Reported measurements

Experiments find that YLiF4 (tetragonal, 298 K) has an elastic constant C33 of 156 GPa.